Reported measurements

Zn (distorted hcp, standard enthalpy of atomisation, 298 K) was studied experimentally, and its cohesive energy equals 130 kJ/mol.
Eu (atomisation enthalpy at 298 K, 298 K) was studied experimentally, and its cohesive energy equals 175.3 kJ/mol.
Tl (heat of sublimation at 25 C, 298 K) was studied experimentally, and its cohesive energy equals 180.9 kJ/mol.
As measured, Cs (standard enthalpy of atomisation, 298 K) is found to have a cohesive energy of 78 kJ/mol.